{"formula": "Hf (hexagonal, 298 K)", "source": "lab-measured", "resistivity [μΩ cm]": 35.1}
{"formula": "Pb (293 K)", "source": "lab-measured", "resistivity [μΩ cm]": 20.684}
{"formula": "Mg2Cu (alloy with 43.3 wt% Mg, 298 K)", "source": "lab-measured", "resistivity [μΩ cm]": 11.94}
{"formula": "Mo (Im-3m, bcc, 293 K)", "source": "lab-measured", "resistivity [μΩ cm]": 5.4}
{"formula": "Tc (polycrystal, 1473.2 K)", "source": "lab-measured", "resistivity [μΩ cm]": 65}
{"formula": "Pt (residual resistivity subtracted, 295 K)", "source": "lab-measured", "resistivity [μΩ cm]": 10.4}
{"formula": "Th", "source": "lab-measured", "resistivity [μΩ cm]": 14.7}
{"formula": "U (α, 873 K)", "source": "lab-measured", "resistivity [μΩ cm]": 59}
{"formula": "LaB6 (powder, 298 K)", "source": "lab-measured", "resistivity [μΩ cm]": 9.1}
{"formula": "C (P63/mmc, graphite, along a)", "source": "lab-measured", "resistivity [μΩ cm]": 50}
{"formula": "Co2Ge (hexagonal)", "source": "lab-measured", "resistivity [μΩ cm]": 250}
{"formula": "Nd (polycrystal, 373.2 K)", "source": "lab-measured", "resistivity [μΩ cm]": 74}
{"formula": "Au (cold worked, 293 K)", "source": "lab-measured", "resistivity [μΩ cm]": 2.35}
{"formula": "C (P63/mmc, graphite, approximate value, in the basal plane)", "source": "lab-measured", "resistivity [μΩ cm]": 40}
{"formula": "Hg (solid, 77 K)", "source": "lab-measured", "resistivity [μΩ cm]": 5.81}
{"formula": "Sn (wire-table value)", "source": "lab-measured", "resistivity [μΩ cm]": 11.5}